Experimental results

composition	linear thermal expansion coefficient (measured) [10⁻⁶/K]
KI	42
Pd (500 K)	13.2
BaTiO3 (ceramic)	5.4
CrSi2 (hexagonal)	13